Measurements on Yb0.9Ir4Sb10.2Sn1.8 (Im-3, filled skutterudite, low-temperature fit) yield a Curie-Weiss temperature of -6.9 K.